- NiSO4(H2O)6 (P41212, α, tetragonal): unit cell (lab-measured) a = 6.81 Å, c = 18.3 Å
- SiC (R3m, 15R, 298 K): unit cell (lab-measured) a = 3.07 Å
- ZrMn1.5Ni0.5 (P63/mmc, C14): unit cell (lab-measured) a = 5.001 Å, c = 8.17 Å
- SmBaSrCu3O6.9 (tetragonal, oxygen content approximate): unit cell (lab-measured) a = 3.859 Å
- KClO4 (H0_5 type (cubic), 598 K): unit cell (lab-measured) a = 7.51 Å
- Ba4Cd3Nd2Se10 (orthorhombic): unit cell (lab-measured) a = 4.334 Å, b = 18.667 Å, c = 27.376 Å
- Cu2Fe0.7Zn0.3SnS4 (I-42m, stannite type, approximate, pseudocubic with c = 2a, quenched from 750 C): unit cell (lab-measured) c = 10.86 Å
- Sm2Zr2O7: unit cell (lab-measured) a = 10.59 Å